Experimental results

By experiment, one obtains for Si (intrinsic (low dopant concentration), for B) a diffusion prefactor D0 of 0.76 cm²/s.

Measurements on Th (α, for Th) yield a diffusion prefactor D0 of 1.2 cm²/s.

By experiment, one obtains for Cu9Al4 (film, γ2, from interdiffusion in Cu-Al thin-film double layers, for Cu, 433 to 523 K) a diffusion prefactor D0 of 0.024 cm²/s.

Measurements on Fe0.51Ni0.49 (for Fe, 1223 to 1473 K) yield a diffusion prefactor D0 of 0.2 cm²/s.

By experiment, one obtains for V (for Fe, 1688 to 2090 K) a diffusion prefactor D0 of 274 cm²/s.

Measurements on Pd0.5Ag0.5 (for T) yield a diffusion prefactor D0 of 0.0047 cm²/s.

Measurements on Fe0.816Mn0.184 (for Fe, 1263 to 1513 K) yield a diffusion prefactor D0 of 0.64 cm²/s.

Measurements on C (graphite, protium, absence of trapping, for H) yield a diffusion prefactor D0 of 0.9 cm²/s.

By experiment, one obtains for Ti (alpha, for P, in the basal plane, 973 to 1123 K) a diffusion prefactor D0 of 0.16 cm²/s.

Measurements on ZnO (for Zn) yield a diffusion prefactor D0 of 1.3 cm²/s.

Measurements on GaAs (F-43m, zinc blende, for Li, 523 to 773 K) yield a diffusion prefactor D0 of 0.53 cm²/s.

Measurements on Sn (polycrystal, for Zn, 363 to 505 K) yield a diffusion prefactor D0 of 0.0059 cm²/s.

Measurements on Hf (α, for Co, 1106 to 1798 K) yield a diffusion prefactor D0 of 0.0053 cm²/s.

By experiment, one obtains for Pd (Fm-3m, fcc, dilute concentration, for H) a diffusion prefactor D0 of 0.0029 cm²/s.

Measurements on Si0.76Ge0.24 (for P, 1073 to 1173 K) yield a diffusion prefactor D0 of 1700 cm²/s.

Measurements on Si (Fd-3m, diamond, for Si, 1498 to 1673 K) yield a diffusion prefactor D0 of 1800 cm²/s.